Values from experiment

- CaF2 (298 K): heat capacity (measured) 72 J/(mol K)
- MgTiO3 (298 K): heat capacity (measured) 91.88 J/(mol K)
- KI (298 K): heat capacity (measured) 55 J/(mol K)
- Pb (mean over temperature range, 273 to 373 K): heat capacity (measured) 27.3 J/(mol K)